Measured properties

According to lab measurements, Ga2S3 (α, cubic) has a unit cell of a = 5.18 Å.